Measured properties

As measured, Lu2W3O12 (mean over range, average for anisotropic material, 400 to 900 K) is found to have a linear thermal expansion coefficient of -6.8 10⁻⁶/K.

TaBe12 (mean, 80-600 F, 300 to 589 K) was studied experimentally, and its linear thermal expansion coefficient equals 10 10⁻⁶/K.

As measured, Si3N4 (ceramic, 293 to 473 K) is found to have a linear thermal expansion coefficient of 2.3 10⁻⁶/K.

As measured, TaC (Fm-3m, NaCl type) is found to have a linear thermal expansion coefficient of 6.6 10⁻⁶/K.

Mg2Al4Si5O18 (cordierite, 298 to 623 K) was studied experimentally, and its linear thermal expansion coefficient equals 2.3 10⁻⁶/K.

Cr (1003 to 1373 K) was studied experimentally, and its linear thermal expansion coefficient equals 15 10⁻⁶/K.

LiAlSiO4 (β-eucryptite, 293 to 1273 K) was studied experimentally, and its linear thermal expansion coefficient equals -6.4 10⁻⁶/K.

AlN (ceramic, liquid-phase sintered, 293 to 1273 K) was studied experimentally, and its linear thermal expansion coefficient equals 5.7 10⁻⁶/K.

SnO2 (mean, within about 25-1000 C) was studied experimentally, and its linear thermal expansion coefficient equals 4.2 10⁻⁶/K.

As measured, Cu (200 to 294 K) is found to have a linear thermal expansion coefficient of 16 10⁻⁶/K.

As measured, CaCO3 (R-3c, calcite, along c, 293 K) is found to have a linear thermal expansion coefficient of 25 10⁻⁶/K.

As measured, Mg (83 to 273 K) is found to have a linear thermal expansion coefficient of 21 10⁻⁶/K.

As measured, I8Sn19.3Cu1.7Zn3P19.9 (inverse clathrate type I, 150 to 300 K) is found to have a linear thermal expansion coefficient of 10 10⁻⁶/K.

Cu2O (cuprite, along a) was studied experimentally, and its linear thermal expansion coefficient equals 1.9 10⁻⁶/K.

As measured, SiO2 (amorphous, fused quartz) is found to have a linear thermal expansion coefficient of 0.43 10⁻⁶/K.

As measured, AlN (ceramic, hexagonal) is found to have a linear thermal expansion coefficient of 6.1 10⁻⁶/K.

Mo (Im-3m, bcc, 293 to 1273 K) was studied experimentally, and its linear thermal expansion coefficient equals 5.3 10⁻⁶/K.

Fe2O3 (polycrystal, anisotropic mean, 273 K) was studied experimentally, and its linear thermal expansion coefficient equals 9 10⁻⁶/K.

KCoF3 (cubic, from smoothed lattice parameters, 195 K) was studied experimentally, and its linear thermal expansion coefficient equals 15 10⁻⁶/K.

AlSb (F-43m, zincblende, 90 K) was studied experimentally, and its linear thermal expansion coefficient equals 0 10⁻⁶/K.

HfC0.80 (298 to 1273 K) was studied experimentally, and its linear thermal expansion coefficient equals 7 10⁻⁶/K.

As measured, Zn (in the basal plane, 12 K) is found to have a linear thermal expansion coefficient of -0.23 10⁻⁶/K.

Ho (P63/mmc, α, hcp (A3), along c, 297 K) was studied experimentally, and its linear thermal expansion coefficient equals 20 10⁻⁶/K.

As measured, CeOs4P12 (Im-3, skutterudite, 100 to 300 K) is found to have a linear thermal expansion coefficient of 5.1 10⁻⁶/K.